Values from experiment

According to lab measurements, KAl3Si3O10(OH)2 ((001) face, muscovite, 298 K) has a surface energy of 0.375 J/m².